Researchers measured TlBr (Fm-3m, NaCl structure, for Tl-Br) and found that its bond length is 3.29 Å.

When Cr(NH3)3(O2)2 (Pnma, orthorhombic, shortest of four, Cr in 8-fold position, for Cr-O) is measured, the bond length is 1.86 Å.

When Bi7In3Pb4S18 (P21/m, shortest of several, In partially substituted by Bi, for In-S) is measured, the bond length is 2.583 Å.

Researchers measured NdTe (Fm-3m, NaCl type (B1), for Nd-Te) and found that its bond length is 3.13 Å.

When Nd2(SO4)3(H2O)5 (C2/c, monoclinic C2/c, mean distance to sulfate oxygens, for Nd-O) is measured, the bond length is 2.48 Å.

Researchers measured Dy14(C2)2O2I24 (P-1, C2 dumbbell in Dy octahedron, for C-C, 293 K) and found that its bond length is 1.4106 Å.

Researchers measured CoSb3 (Im-3, skutterudite, shorter edge of anion ring, for Sb-Sb, 298 K) and found that its bond length is 2.89 Å.

Researchers measured Hf4(OH)8(CrO4)4(H2O) (average, for Cr-O) and found that its bond length is 1.65 Å.

When KBi(CrO4)(Cr2O7)(H2O) (average in Cr2O7 group, non-bridging, for Cr-O) is measured, the bond length is 1.623 Å.

When ZnO2 (Pa-3, pyrite type, for O-O) is measured, the bond length is 1.48 Å.

Researchers measured PdCl2 (for Pd-Cl) and found that its bond length is 2.31 Å.

When NaAlSi3O8 (P-1, low albite, mean over T2(m) tetrahedron, for Si-O) is measured, the bond length is 1.616 Å.

Researchers measured DyMn2O5 (Pbam, Mn4+ site, octahedron, two bonds, for Mn-O) and found that its bond length is 1.873 Å.

When Cs2PbCu(NO2)6 (α, mean, dynamically averaged Jahn-Teller distortion, for Cu-N, 400 K) is measured, the bond length is 2.174 Å.

When TiS (R-3m, high-temperature form, NiAs superlattice, shortest Ti-S distance, for Ti-S) is measured, the bond length is 2.32 Å.

Researchers measured Au0.7Ni0.3 (powder, fcc, mean over all atom pairs, disordered solid solution) and found that its bond length is 2.78 Å.

When MnAs (shortest of several Mn-As distances, for Mn-As) is measured, the bond length is 2.52 Å.

When PbF2 (CaF2 type, for Pb-F) is measured, the bond length is 2.57 Å.

When USiO4 (I41/amd, coffinite, zircon type, longer 4 of 8 bonds, for U-O) is measured, the bond length is 2.43 Å.

When MnCO3 (rhodochrosite, cation-oxygen distance, six-fold site mean, for Mn-O) is measured, the bond length is 2.19 Å.

Researchers measured ZrS3 (P21/m, ZrSe3 type, variant A, for Zr-S) and found that its bond length is 2.602 Å.

When RbNiCrF6 (pyrochlore-related, for Ni-F) is measured, the bond length is 1.93 Å.

When UAuPt4 (F-43m, polycrystal, AuBe5 type, for U-Pt) is measured, the bond length is 3.09 Å.

When Br2 (solid, intramolecular bond in the solid, for Br-Br, 170 K) is measured, the bond length is 2.289 Å.